Gap
- TlPbI3: 2.3 eV
- Ta3Pb: 0 eV